Reported measurements

formula & method & melting point [°C] \\
\hline
CuFe2O4 & experiment & 1560 \\
H2SeO4 & experiment & 62 \\
Cu (freezing point) & experiment & 1080 \\
CaMgSi2O6 (diopside) & experiment & 1400 \\